Experimental results

## Dy2O3 (298 K)
Lab-measured results
heat capacity: 114.26 J/(mol K)